Reported measurements

As measured, Co (at 265 nm) is found to have a reflectance of 42 %.
As measured, Si (at 254 nm) is found to have a reflectance of 63.8 %.
As measured, GaP (at 225.4 nm) is found to have a reflectance of 68 %.
Ag3AuSe2 (at 420 nm, fischesserite, Rmax, average of two) was studied experimentally, and its reflectance equals 29.8 %.
Te (at 550 nm) was studied experimentally, and its reflectance equals 50 %.
Sb (at 4000 nm) was studied experimentally, and its reflectance equals 68 %.
Cr (at 589 nm) was studied experimentally, and its reflectance equals 68.8 %.
Co (at 200 nm) was studied experimentally, and its reflectance equals 38 %.
InP (at 619.9 nm, calculated from measured dielectric function) was studied experimentally, and its reflectance equals 31.7 %.
CaTiO3 (Pnma, at 546 nm, perovskite, natural mineral) was studied experimentally, and its reflectance equals 16.7 %.
Ag3AuSe2 (at 460 nm, fischesserite, Rmax, average of two) was studied experimentally, and its reflectance equals 31.5 %.
As measured, Cu (film, at 3000 nm, evaporated film) is found to have a reflectance of 98.7 %.
Ag (film, at 220 nm, freshly evaporated) was studied experimentally, and its reflectance equals 28 %.
ZrSiO4 (at 22000 nm, zircon, natural crystal, along c) was studied experimentally, and its reflectance equals 39.6 %.
NiAsS (at 589 nm, gersdorffite) was studied experimentally, and its reflectance equals 54.3 %.
Sn (at 2000 nm, polished surface) was studied experimentally, and its reflectance equals 87 %.
KI (at 52000 nm, residual-ray band) was studied experimentally, and its reflectance equals 2.2 %.
AgCl (at 23000 nm, residual-ray band) was studied experimentally, and its reflectance equals 9.4 %.
As measured, W (at 589 nm, computed from measured optical constants) is found to have a reflectance of 54.5 %.
Cu (film, at 650 nm, freshly evaporated mirror coating, normal incidence) was studied experimentally, and its reflectance equals 96.6 %.
Ag2Se (P212121, at 640 nm, naumannite, R2, maximum for anisotropic section) was studied experimentally, and its reflectance equals 35 %.
As measured, Fe2O3 (maghemite, visible light) is found to have a reflectance of 23 %.
As measured, Pt (film, at 999 nm) is found to have a reflectance of 76.9 %.
Te (at 200 nm) was studied experimentally, and its reflectance equals 21 %.
As measured, Cu (film, at 633 nm, vacuum vapor deposited coating) is found to have a reflectance of 96 %.
Ge (Fd-3m, at 826.6 nm, diamond) was studied experimentally, and its reflectance equals 41.9 %.
As measured, Al (film, at 10000 nm, fresh vacuum-deposited surface) is found to have a reflectance of 98 %.
CaMg(CO3)2 (at 10000 nm, dolomite) was studied experimentally, and its reflectance equals 4 %.
As measured, Ge (amorphous, at 500 nm, mainly polished surfaces, 298 K) is found to have a reflectance of 47 %.
As measured, Sb (at 600 nm, native mineral, in air, unpolarised, mean over measurements) is found to have a reflectance of 68.4 %.
Ni (at 589 nm, electrolytic, derived from measured n and k) was studied experimentally, and its reflectance equals 66 %.
Cu3BiS3 (wittichenite, visible) was studied experimentally, and its reflectance equals 37 %.